Laboratory data

Cu | experimental | density 8.9 g/cm³
ZrO2 (given as specific gravity) | experimental | density 5.7 g/cm³
Nd (β) | experimental | density 6.8 g/cm³
Al18B4O33 (whisker) | experimental | density 2.9 g/cm³